{"formula": "GaAs0.73P0.27 (film, undoped epitaxial layer, n about 5e15 to 1e16 cm-3, Hall, 298 K)", "source": "experimental", "electron mobility [cm²/(V s)]": 4900}
{"formula": "Ag2S (4e+19 carriers per cm³, β, cubic, n-type)", "source": "experimental", "electron mobility [cm²/(V s)]": 160}
{"formula": "Ge (highest reported, 300 K)", "source": "experimental", "electron mobility [cm²/(V s)]": 3900}
{"formula": "GaP0.7As0.3 (1.8e+18 carriers per cm³, Te doped, 300 K)", "source": "experimental", "electron mobility [cm²/(V s)]": 85}